{"formula": "CsPbBr3 (film, orthorhombic, 3d3/2, for Cs)", "source": "lab-measured", "core-level binding energy [eV]": 737.66}
{"formula": "KBr (2s, for K)", "source": "lab-measured", "core-level binding energy [eV]": 378.8}
{"formula": "U (5d5/2, relative to Fermi level, for U)", "source": "lab-measured", "core-level binding energy [eV]": 96}
{"formula": "CoOOH (O 1s, average of database entries, for O)", "source": "lab-measured", "core-level binding energy [eV]": 530.5}